Values from experiment

## Se (hexagonal, grey, 298 K)
Experimental results
heat capacity: 6.065 cal/(mol K)

## GdCl3(H2O)6 (extrapolated from below about 260 K to 298 K, 298 K)
Experimental results
heat capacity: 82.7 cal/(mol K)